Measured properties

composition & method & melting point [°C] \\
\hline
NaOH (orthorhombic) & experiment & 318.4 \\
CaLa2S4 (cubic) & experiment & 1810 \\
PtSb2 & experiment & 1240 \\
Mo2B (I4/mcm, CuAl2 type) & experiment & 2280 \\